Reported measurements

- Ag2S (rhombic, 298.15 K): formation enthalpy (experimental) -32 kJ/mol
- MgCd: formation enthalpy (experimental) -19 kJ/mol
- NiSi2: formation enthalpy (experimental) -79 kJ/mol
- TiO (alpha): formation enthalpy (experimental) -543 kJ/mol
- FeO(OH) (298 K): formation enthalpy (experimental) -546 kJ/mol
- CaSiO3 (triclinic): formation enthalpy (experimental) -1640 kJ/mol
- UO2: formation enthalpy (experimental) -1120 kJ/mol
- Ca3SiO5 (298 K): formation enthalpy (experimental) -2970 kJ/mol